Measured properties

## Sm (ordering of cubic sites)
Experimental results
Néel temperature: 14 K

## SrEr2O4 (Pnma, CaFe2O4 type, long-range order of one Er site only)
Experimental results
Néel temperature: 0.75 K

## TbNi2B2C
Experimental results
Néel temperature: 16 K

## FeSiO3 (orthopyroxene)
Experimental results
Néel temperature: 38 K

## EuAl2Ge2 (P-3m1, CaAl2Si2 type)
Experimental results
Néel temperature: 27 K

## Ce2Pd2Sn (polycrystal, second-order transition to intermediate Shastry-Sutherland phase, ferromagnetic below 2.1 K)
Experimental results
Néel temperature: 4.9 K

## TbOOH (P21/m, monoclinic)
Experimental results
Néel temperature: 10 K

## YMnO3 (P63cm, hexagonal)
Experimental results
Néel temperature: 72 K

## CeCd3 (BiLi3 type)
Experimental results
Néel temperature: 2 K

## Gd2B5 (P21/c, approximate, metallic Gd traces present)
Experimental results
Néel temperature: 50 K

## MnTe0.25Se0.75 (Fm-3m, NaCl type)
Experimental results
Néel temperature: 210 K

## Ce2Sn5 (Ce2Sn5 type)
Experimental results
Néel temperature: 2.9 K

## LaMnO3 (small Mn4+ content, up to 5%)
Experimental results
Néel temperature: 150 K

## SmCu2Si2
Experimental results
Néel temperature: 9 K

## Mn0.8Fe0.2WO4 (upper of two transitions)
Experimental results
Néel temperature: 22 K

## CeCoGe3
Experimental results
Néel temperature: 21 K

## Fe0.97O (Fm-3m, rock salt)
Experimental results
Néel temperature: 190 K

## YBa1.5K0.5(Cu0.99Fe0.01)3O6.5 (magnetic Cu(2) sublattice in superconducting sample, Fe-57 probe)
Experimental results
Néel temperature: 15 K

## Fe0.5Zn0.5F2
Experimental results
Néel temperature: 42 K

## Na2NiAlF7
Experimental results
Néel temperature: 12 K

## NdSe
Experimental results
Néel temperature: 11 K

## UN1.59 (body-centred cubic)
Experimental results
Néel temperature: 94 K

## ErFeO3 (orthorhombic, rare-earth sublattice ordering only, hydrothermal sample)
Experimental results
Néel temperature: 3.7 K

## YBa2Cu2.90Al0.10O6.21 (plane Cu2 ordering (TN1))
Experimental results
Néel temperature: 411 K

## KMnF3
Experimental results
Néel temperature: 89 K

## CoO (face-centered cubic)
Experimental results
Néel temperature: 293 K

## KCrF4 (Pnma, α)
Experimental results
Néel temperature: 4 K

## TlNiCl3 (P63/mmc, hexagonal)
Experimental results
Néel temperature: 13 K

## K0.8Fe1.6Se2 (approximate)
Experimental results
Néel temperature: 550 K

## YbP (Fm-3m, NaCl type)
Experimental results
Néel temperature: 0.41 K

## LuFeO3 (distorted perovskite)
Experimental results
Néel temperature: 623 K

## MnGe (P213, B20, helical magnetic order)
Experimental results
Néel temperature: 170 K